formula	superconducting temperature (experimental) [K]
Hg0.8Tl0.2Ba2CaCu2O6 (ceramic, onset, as-synthesized)	120
(La0.4Sm0.5Sr0.1)2CuO4 (ceramic, T*, oxygen content 4-y, y unspecified; annealed in 80 atm oxygen; 8-10% T'-phase impurity)	17.1
Bi2Sr2CaCu2O8 (not annealed)	90
Ti0.84Mo0.16 (zero field, homogenized 1 h at about 1500 C)	4.246
LuRh1.2Sn4.0 (Pr3Rh4Sn13 type, cP40)	4
InTl	2.7
TaB (Bf)	4
Nb3Sn (Pm-3n, A15, onset, shock-synthesised from powders)	16.7
Nb3Ge (highest observed)	23
LiBi (half of normal resistance lost)	2.5
Pb (zero magnetic field, EPT-76 scale)	7.1999
Be	0.023